Measured properties

- CaAl2Si2O8 (anorthite, 298.15 K): formation enthalpy (lab-measured) -4234 kJ/mol
- VO2 (tetragonal): formation enthalpy (lab-measured) -713 kJ/mol
- KClO4 (298 K): formation enthalpy (lab-measured) -430.2 kJ/mol
- AgOCN (298.15 K): formation enthalpy (lab-measured) -88.3 kJ/mol